{"formula": "CdS (chemically prepared surface, with Pt, 298 K)", "source": "lab-measured", "Schottky barrier for electrons [eV]": 1.1}
{"formula": "PbO (n-type, with Ni, 300 K)", "source": "lab-measured", "Schottky barrier for electrons [eV]": 0.96}
{"formula": "GaAs (n-type, NH4OH:H2O cleaned, as-deposited contact, with Al)", "source": "lab-measured", "Schottky barrier for electrons [eV]": 0.78}
{"formula": "GaAs (vacuum-cleaved surface, with Pt, 298 K)", "source": "lab-measured", "Schottky barrier for electrons [eV]": 0.86}
{"formula": "Si ((001) face, n-type, defect-free region, with CoSi2)", "source": "lab-measured", "Schottky barrier for electrons [eV]": 0.76}
{"formula": "GaAs ((110) face, n-type, clean surface, with Ni)", "source": "lab-measured", "Schottky barrier for electrons [eV]": 0.82}
{"formula": "GaAs (n-type, with Pb)", "source": "lab-measured", "Schottky barrier for electrons [eV]": 0.8}
{"formula": "GaAs ((100) face, 1e+17 carriers per cm³, n-type, unetched control, Ti/Pt/Au contact, ideality factor 1.07, with Ti)", "source": "lab-measured", "Schottky barrier for electrons [eV]": 0.786}
{"formula": "CdP2 (2e+16 carriers per cm³, n-type, metal deposited in vacuum, cleaved surface, with In)", "source": "lab-measured", "Schottky barrier for electrons [eV]": 0.81}
{"formula": "GaAs (n-type, chemically etched surface, with Hf, 300 K)", "source": "lab-measured", "Schottky barrier for electrons [eV]": 0.72}
{"formula": "SiC (4H, deposited graphene contact, no buffer layer, with C)", "source": "lab-measured", "Schottky barrier for electrons [eV]": 0.85}
{"formula": "Si (epitaxial Si grown on CoSi2, approximate value, with CoSi2)", "source": "lab-measured", "Schottky barrier for electrons [eV]": 0.69}